Experimental results

PbO | lab-measured | heat of fusion 6.57 kcal/mol
TlBr | lab-measured | heat of fusion 3.6 kcal/mol
Y (hexagonal) | lab-measured | heat of fusion 2.7 kcal/mol
KCNS | lab-measured | heat of fusion 3.07 kcal/mol
SiO2 (quartz) | lab-measured | heat of fusion 2 kcal/mol
AsF5 | lab-measured | heat of fusion 2.7 kcal/mol
Ge (pure germanium) | lab-measured | heat of fusion 8.3 kcal/mol
FeCl3 | lab-measured | heat of fusion 10.25 kcal/mol
As2O3 (β) | lab-measured | heat of fusion 4.4 kcal/mol
Na2SO4(H2O)10 | lab-measured | heat of fusion 17.7 kcal/mol
CeSn3 (Pm-3m, AuCu3 type) | lab-measured | heat of fusion 16.45 kcal/mol
MgZn2 (P63/mmc, C14) | lab-measured | heat of fusion 9.687 kcal/mol
SiO2 (α, high-temperature form, labelled α) | lab-measured | heat of fusion 2.04 kcal/mol
Bi2Se3 | lab-measured | heat of fusion 20.5 kcal/mol
AgCN | lab-measured | heat of fusion 2.75 kcal/mol
S (monoclinic (β)) | lab-measured | heat of fusion 0.4128 kcal/mol
CaTiSiO5 (sphene) | lab-measured | heat of fusion 29.6 kcal/mol
Zn | lab-measured | heat of fusion 1.73 kcal/mol
KCl | lab-measured | heat of fusion 6.35 kcal/mol
LiCl | lab-measured | heat of fusion 4.8 kcal/mol
In2Te3 | lab-measured | heat of fusion 19.5 kcal/mol
PbCl2 | lab-measured | heat of fusion 5.5 kcal/mol
Pd | lab-measured | heat of fusion 3.97 kcal/mol
Fe3Si | lab-measured | heat of fusion 13.7 kcal/mol
Li4SiO4 | lab-measured | heat of fusion 7.4 kcal/mol
HgI2 (β) | lab-measured | heat of fusion 4.5 kcal/mol
Mg2Sn | lab-measured | heat of fusion 11.4 kcal/mol
Ho | lab-measured | heat of fusion 2.911 kcal/mol
AgCl | lab-measured | heat of fusion 3.16 kcal/mol
Bi | lab-measured | heat of fusion 2.63 kcal/mol
Au | lab-measured | heat of fusion 3.16 kcal/mol
NaHg2 | lab-measured | heat of fusion 6.3 kcal/mol